Measured properties

## La2O3 (effective work function, 1700 K)
Experimental results
work function: 3.1 eV

## ThC2 (Richardson value, A about 550 A/cm2K2)
Experimental results
work function: 3.5 eV

## Rh (film, clean film prepared in ultrahigh vacuum)
Experimental results
work function: 4.98 eV

## Cd (carefully degassed sample)
Experimental results
work function: 4.1 eV